Ag (hard (cold-worked) metal, 293 K) | experimental | resistivity 1.7 μΩ cm
Cr (Im-3m, bcc, 293 K) | experimental | resistivity 14 μΩ cm
CoSi (bulk material, depends strongly on preparation) | experimental | resistivity 280 μΩ cm
Pu (alpha, 298 K) | experimental | resistivity 150 μΩ cm
K (bulk metal, 273 K) | experimental | resistivity 6.1 μΩ cm
CoSi2 (film, minimum, rapid thermal processing at 800 C) | experimental | resistivity 18 μΩ cm
Bi2.2Sr2Ca0.8Cu2O8 (in the basal plane, 250 K) | experimental | resistivity 110 μΩ cm
Al (ideal, residual resistivity subtracted, 250 K) | experimental | resistivity 2.2 μΩ cm
Cu0.6831Ni0.3169 (400 K) | experimental | resistivity 37 μΩ cm
Al (given as electrical conductivity, 298 K) | experimental | resistivity 2.6 μΩ cm
Ag (DC conductivity) | experimental | resistivity 1.5 μΩ cm
Ti (bulk value) | experimental | resistivity 48 μΩ cm
Ni (near room temperature, 298 K) | experimental | resistivity 6.8 μΩ cm
Pt0.908Ru0.092 (formula converted from nominal weight percent) | experimental | resistivity 32 μΩ cm
Ni (conductivity, 298 K) | experimental | resistivity 6.7 μΩ cm
Hf (polycrystal, 500 K) | experimental | resistivity 63 μΩ cm
Cu0.854Zn0.146 (15 wt% Zn, 293 K) | experimental | resistivity 4.8 μΩ cm
Sn (β (white tin), 473 K) | experimental | resistivity 20 μΩ cm
TiN (Fm-3m, film, sodium chloride structure, sputtered film on glass microscope slide, lowest value obtained) | experimental | resistivity 21 μΩ cm
Cu0.030Au0.970 (350 K) | experimental | resistivity 4 μΩ cm
Fe (printed as conductivity, 293 K) | experimental | resistivity 10 μΩ cm
Tl2Ir2O7 (Fd-3m, pyrochlore, nominal, oxygen content 7-x, 300 K) | experimental | resistivity 2000 μΩ cm
Sn (293 K) | experimental | resistivity 12 μΩ cm
NiSi (film, approximate lowest value, solid-state reaction film) | experimental | resistivity 15 μΩ cm
TiC (cubic, 293 K) | experimental | resistivity 70 μΩ cm
Pd2Si (along c, 293 K) | experimental | resistivity 14 μΩ cm
Nb0.1V0.9 (arc-melted, annealed, 300 K) | experimental | resistivity 20 μΩ cm
FeMn (film, γ) | experimental | resistivity 90 μΩ cm
Cd (298 K) | experimental | resistivity 7.4 μΩ cm
Ni (99% pure) | experimental | resistivity 8 μΩ cm
Cu0.870Pd0.130 (400 K) | experimental | resistivity 13 μΩ cm
C24HNO3 (conductivity, stage 3, in the basal plane, 300 K) | experimental | resistivity 3.5 μΩ cm